Laboratory data

Experiment gives Be (98.9% pure, 293 to 673 K) a linear thermal expansion coefficient of 14.8 10⁻⁶/K. Experiment gives Pt (293 to 473 K) a linear thermal expansion coefficient of 9.2 10⁻⁶/K. Experiments find that LiH (298 K) has a linear thermal expansion coefficient of 35.22 10⁻⁶/K. Experiment gives Bi2V0.8Ti0.2O5.5 (γ, oxygen-deficient (5.5-δ), differential value, 1073 K) a linear thermal expansion coefficient of 10.25 10⁻⁶/K. Experiment gives GaAs (approximate) a linear thermal expansion coefficient of 6 10⁻⁶/K. Experiment gives U (along a, 300 K) a linear thermal expansion coefficient of 26 10⁻⁶/K. Experiments find that Lu (in the basal plane, 1000 K) has a linear thermal expansion coefficient of 12 10⁻⁶/K. Experiments find that Ag (273 to 1173 K) has a linear thermal expansion coefficient of 20.5 10⁻⁶/K. Experiments find that LaAlO3 (293 K) has a linear thermal expansion coefficient of 12.6 10⁻⁶/K. Experiments find that Al2O3 (R-3c, corundum, from polynomial fit to data, along c, 273 K) has a linear thermal expansion coefficient of 6.23 10⁻⁶/K. Experiments find that BeO (298 to 973 K) has a linear thermal expansion coefficient of 8.1 10⁻⁶/K. Experiments find that HfScMo2VO12 (Pbcn, orthorhombic, average over axes) has a linear thermal expansion coefficient of -2.11 10⁻⁶/K. Experiments find that FeCr2O4 (chromite, 373 to 1373 K) has a linear thermal expansion coefficient of 8.2 10⁻⁶/K. Experiment gives Au4V (disordered, quenched, 70 K) a linear thermal expansion coefficient of 7.79 10⁻⁶/K. Experiment gives SnTe (298 K) a linear thermal expansion coefficient of 23 10⁻⁶/K. Experiment gives Pb (298 K) a linear thermal expansion coefficient of 27.3 10⁻⁶/K. Experiment gives YBa2Cu3O7 (optimal oxygen content, O7-δ, along a, 293 K) a linear thermal expansion coefficient of 10 10⁻⁶/K. Experiment gives HfW2O8 (P213, cubic, low-temperature ordered phase, 2 to 350 K) a linear thermal expansion coefficient of -9.1 10⁻⁶/K. Experiments find that Sb (polycrystal, recommended, averaged from single-crystal data, 800 K) has a linear thermal expansion coefficient of 11.7 10⁻⁶/K. Experiment gives U3Si (293 to 1073 K) a linear thermal expansion coefficient of 16 10⁻⁶/K. Experiment gives WC (ceramic, 298 to 1073 K) a linear thermal expansion coefficient of 6.3 10⁻⁶/K. Experiment gives Si3N4 (β, derivative of quadratic fit to lattice parameters, along a, 293 K) a linear thermal expansion coefficient of 0.795 10⁻⁶/K. Experiment gives Se (93 to 273 K) a linear thermal expansion coefficient of 37.2 10⁻⁶/K. Experiment gives NbN0.95 (93 to 300 K) a linear thermal expansion coefficient of 4.27 10⁻⁶/K.